Experimental results

composition & method & resistivity [μΩ cm] \\
\hline
Fe (Im-3m, α (bcc), 293 K) & experiment & 11 \\
Cu & experiment & 1.718 \\
Li (ideal, residual resistivity subtracted, 150 K) & experiment & 3.708 \\
Cu (373 K) & experiment & 2.2 \\
Nb0.35Ti0.65 (arc-melted, cold rolled, annealed 70 h at 1000 C, water quenched, 300 K) & experiment & 90 \\
Ag0.198Pd0.802 (80 wt% Pd, 298 K) & experiment & 30.68 \\
Pt0.9Ir0.1 (273.15 K) & experiment & 24 \\
Cu0.938Pd0.062 (90 wt% Cu, 293 K) & experiment & 7.03 \\
NbSi2 (film, deposited film, may depend on deposition, 293 K) & experiment & 50 \\
Ga (solid at melting point, approximate, along a, 303 K) & experiment & 18 \\
TiC (ceramic, 1273 K) & experiment & 125 \\
Zr75Rh25 (amorphous) & experiment & 220 \\
Mg (P63/mmc, hcp, along c, 293 K) & experiment & 3.9 \\
Pd (pure, annealed, 293 K) & experiment & 10.8 \\
Ir (fcc) & experiment & 4.9 \\
Fe3Al & experiment & 80 \\
Mg (P63/mmc, hcp, along c, 298 K) & experiment & 3.48 \\
Cu (approximate value, technical metal, 293 K) & experiment & 1.786 \\
Ag0.597Pd0.403 (40 wt% Pd) & experiment & 20 \\
Tl (conductivity, 273 K) & experiment & 18 \\
Ag (ideal part, residual resistivity excluded, 273 K) & experiment & 1.5 \\
Sb (polycrystal, 373.2 K) & experiment & 59 \\
Cu0.893Ni0.107 (90 wt% Cu, 300 K) & experiment & 13.96 \\
Os (1000 K) & experiment & 37.5 \\